Values from experiment

formula, source, microindentation hardness [kgf/mm²]
Cr3C2 (load 50 g), measured, 1350
C (diamond), measured, 7600